Values from experiment

composition & method & standard entropy [J/(mol K)] \\
\hline
CoSi & experiment & 43.1 \\
Ag2CO3 (298 K) & experiment & 167.4 \\
Ti3O5 (α, 298 K) & experiment & 129.5 \\
Mn (298 K) & experiment & 31.82 \\
BaO2 (298 K) & experiment & 93.1 \\
Cs2O2 (298.15 K) & experiment & 144.34 \\
Eu2O3 (monoclinic, 298 K) & experiment & 146 \\
Zr (298 K) & experiment & 38.91 \\
SiC (cubic, 298 K) & experiment & 16.5 \\
NaAlSi2O6 (C2/c, jadeite, assessed for consistency with phase equilibria, 298 K) & experiment & 133.57 \\
Bi2S3 (Pnma, 298 K) & experiment & 200.4 \\
LiF (298.15 K) & experiment & 35.66 \\